Laboratory data

compound & method & defect level below the conduction band [eV] \\
\hline
SiC (P63mc, 6H, donor, thermal ionization energy at nitrogen concentration about 3e18 cm-3, for N) & experiment & 0.066 \\
SiC (P63mc, film, 4H, for Fe) & experiment & 0.39 \\